Laboratory data

## ZrS2 (hexagonal)
Measured results
unit cell: a = 3.66 Å, c = 5.825 Å

## Cd5(PO4)3OH (apatite)
Measured results
unit cell: a = 9.335 Å, c = 6.664 Å

## Fe3(PO4)2(OH)2 (P43212, lipscombite, synthetic)
Measured results
unit cell: a = 7.31 Å, c = 13.212 Å

## Pd73Sn14Te13 (tetragonal, high-temperature modification)
Measured results
unit cell: a = 7.646 Å, c = 13.957 Å